Pd₃P is a metallic conductor, and has no bandgap.

For cobalt triphosphide (CoP₃), the bandgap is approximately 0.43 eV.

Cd₃PCl₃ is a semiconductor. Its bandgap is 2.7 eV.

For LiCdP, the bandgap is 1.3 eV.